Laboratory data

- W2C (α, 298 K): resistivity (experimental) 80 μΩ cm